Measured properties

[experimental] Mg6Al2(OH)16CO3(H2O)4 (R-3m, hydrotalcite): unit cell = a = 6.13 Å, c = 46.15 Å
[experimental] CdSe (P63mc, wurtzite): unit cell = a = 4.3 Å, c = 7 Å
[experimental] KAg(CN)2 (P-31c, F5_10 type): unit cell = a = 7.39 Å, c = 17.58 Å
[experimental] NaAlSiO4 (calcium ferrite type, quenched from high pressure, Exp. 2, 298 K): unit cell = a = 10.17 Å, b = 8.68 Å, c = 2.73 Å
[experimental] K2WF8 (cubic): unit cell = a = 10.03 Å
[experimental] Tl1.75Cd0.25Ba2CuO6: unit cell = a = 3.85 Å, c = 23.31 Å
[experimental] Ti6O11 (polycrystal, Magnéli phase, triclinic, V-doped, about 3.3 wt% V): unit cell = a = 5.55 Å, b = 7.12 Å, c = 24 Å
[experimental] NiP (NiP type, annealed at 900 C, multiphase sample): unit cell = a = 6.05 Å, b = 4.88 Å, c = 6.89 Å
[experimental] LuInAu2 (Fm-3m, Heusler type, cubic cell doubled relative to CsCl cell, 298 K): unit cell = a = 6.82 Å
[experimental] LiNbO3 (trigonal, distorted ilmenite type): unit cell = a = 5.15 Å, c = 13.86 Å
[experimental] Fe2Al8.67O6(OH)2(SiO4)4 (staurolite): unit cell = a = 7.9 Å, b = 16.7 Å, c = 5.6 Å
[experimental] OsSi2 (orthorhombic): unit cell = a = 10.14 Å, b = 8.11 Å, c = 8.22 Å
[experimental] Na2Nb3S6 (P-6m2, powder, KTaS2 type): unit cell = a = 3.36 Å, c = 14.53 Å
[experimental] SmPt1.1Ga2.9 (I4/mmm, BaAl4 type): unit cell = a = 4.23 Å, c = 10.55 Å
[experimental] Be3Al2Si6O18 (P6/mcc, beryl): unit cell = a = 9.19 Å
[experimental] YInO3 (P63cm, hexagonal YMnO3 type): unit cell = a = 6.26 Å, c = 12.25 Å
[experimental] Tm2O3 (Ia-3, C-type (cubic Mn2O3 type)): unit cell = a = 10.46 Å
[experimental] EuGa (triclinic cell): unit cell = a = 5.88 Å, b = 6.29 Å, c = 6.55 Å
[experimental] InSe (rhombohedral): unit cell = a = 4 Å
[experimental] Ba3PbBi6Se13 (monoclinic, 168 K): unit cell = a = 17.24 Å, b = 4.27 Å, c = 18.46 Å
[experimental] Rh2O3 (II, orthorhombic Pbna, 298 K): unit cell = c = 7.24 Å
[experimental] U6Ni (tetragonal): unit cell = a = 10.37 Å
[experimental] Zn3(Cr(CN)6)2(H2O)6 (powder): unit cell = a = 10.6 Å
[experimental] Rb8Ta6O19(H2O)4 (monoclinic): unit cell = a = 12.17 Å, b = 14.59 Å, c = 14.15 Å
[experimental] Ba10(MnO4)6Cl2 (P63/m, apatite): unit cell = a = 10.46 Å, c = 7.76 Å
[experimental] AlFe2 (body-centred cubic): unit cell = a = 2.89 Å
[experimental] Cd2Fe2F6S (cubic): unit cell = a = 10.89 Å
[experimental] Ag3Hg2 (paraschachnerite): unit cell = a = 2.96 Å, b = 5.13 Å, c = 4.83 Å
[experimental] La (Fm-3m, β (ccp)): unit cell = a = 5.3 Å
[experimental] (UO2)(MoO4)(H2O)4 (umohoite): unit cell = a = 6.38 Å, b = 7.5 Å, c = 14.3 Å
[experimental] K7U6F31 (R-3, rhombohedral, hexagonal axes): unit cell = a = 15.09 Å, c = 10.38 Å
[experimental] SrTi0.85Fe0.15O3 (film, perovskite, strained sol-gel polycrystalline film on LaNiO3/Si(100), nominal composition, 298 K): unit cell = a = 3.88 Å